According to lab measurements, H2S has a heat of fusion of 0.5682 kcal/mol.
According to lab measurements, H2O (ice I) has a heat of fusion of 1.435 kcal/mol.